Experimental results

| composition | Debye temperature [K], lab-measured |
|---|---|
| Cu (from elastic constants at absolute zero, elastic, 0 K) | 344 |
| PbTe (approximate) | 150 |
| Al2O3 | 920 |
| Hg (rhombohedral, calorimetric) | 110 |
| Tb (elastic, 298 K) | 174 |
| Ag (Debye curve fitted where Cm = half of 3R, calorimetric) | 215 |
| Li (bcc, deduced assuming 50% hcp phase after cooling, calorimetric, 60 K) | 371 |
| LaF3 | 392 |
| Ta (Im-3m, bcc, 298 K) | 245 |
| TlCl (Pm-3m, CsCl type, Hill average from single-crystal constants, elastic, 298 K) | 126.8 |
| Mg | 357 |
| Rb | 56.5 |
| GdMnO3 (300 K) | 474 |
| Eu0.96Fe4Sb12 (filled skutterudite, with separate Einstein mode, calorimetric) | 348 |
| Na (from data near half the Debye temperature, calorimetric) | 150 |
| KBr (calorimetric) | 152 |